Task: give the experimental result for Fe0.333Co0.667 (303 K).
Answer: resistivity 5.84 μΩ cm

Q: What resistivity has been measured for Pb2Ru2O6.5 (ceramic, pyrochlore, electrical conductivity, solid-state synthesis, 473 K)?
A: 587.5 μΩ cm.

Q: What resistivity has been measured for (Fe0.8Co0.2)90Zr10 (amorphous)?
A: 140 μΩ cm.

Q: What resistivity has been measured for SrRuO3 (film, pulsed laser deposited, optimized microstructure, 298 K)?
A: 280 μΩ cm.

Task: give the experimental result for W (polycrystal, recrystallised wire, 293 K).
Answer: resistivity 5.49 μΩ cm

Task: give the experimental result for TiN (Fm-3m, NaCl type).
Answer: resistivity 17 μΩ cm

Q: What resistivity has been measured for Ti (1473 K)?
A: 175 μΩ cm.

Task: give the experimental result for Fe (Im-3m, bcc, 273 K).
Answer: resistivity 10 μΩ cm

Task: give the experimental result for Ta (Im-3m, bcc).
Answer: resistivity 13.2 μΩ cm

Task: give the experimental result for Os (600 K).
Answer: resistivity 22.7 μΩ cm

Task: give the experimental result for C (film, graphite, highly oriented film from 45 um polymer, 3200 C, in the basal plane, 77 K).
Answer: resistivity 37 μΩ cm

Q: What resistivity has been measured for K (328 K)?
A: 8.4 μΩ cm.

Task: give the experimental result for VSi2 (hexagonal).
Answer: resistivity 67 μΩ cm

Task: give the experimental result for YBa2Cu3O7 (conductivity, untwinned crystal, along a, 298 K).
Answer: resistivity 185 μΩ cm

Task: give the experimental result for Ni0.790Fe0.187Mo0.023 (nominal composition).
Answer: resistivity 55 μΩ cm

Q: What resistivity has been measured for Cu0.7Zn0.3 (298 K)?
A: 6.25 μΩ cm.